compound	formation enthalpy (experimental) [kJ/mol]
Co3O4	-919